Table 1. Energy gap of some solids
Material	Eg (eV)
MgMo6S8	0
Nb21S8	0
TlInS2	2.2
AsI3(S8)3	2.31